Values from experiment

| formula | Schottky barrier for electrons [eV], measured |
|---|---|
| SiO2 (amorphous, film, zero oxide field, with Al) | 3.2 |
| GaAs ((100) face, 3e+15 carriers per cm³, n-type, MBE-grown, no Ga interlayer, with Sb) | 0.8 |
| SiC (n-type, highest reported value, with Ni, 300 K) | 1.4 |
| ZnO (film, nitrogen-doped layer, with Au) | 0.66 |
| GaAs ((110) face, n-type, chemically etched surface, with In, 300 K) | 0.64 |
| Si ((100) face, epitaxial interface, Co rich, with CoSi2) | 0.67 |
| Si (with NiSi) | 0.7 |
| GaP (chemically prepared surface, with Au, 298 K) | 1.34 |
| GaAs (n-type, electrodeposited contact, ideality factor 1.02, with Fe, 298 K) | 0.8 |
| SiC (P63mc, (0001) face, 4H, n-type, with Ti) | 1.17 |
| InSb (n-type, with Au, 77 K) | 0.17 |
| Si (n-type, with Ag, 300 K) | 0.63 |